Zinc ferrite is a semiconductor. Its band gap is 1.9 eV.

Take the band gap of silver niobium oxide to be approximately 2.8 eV.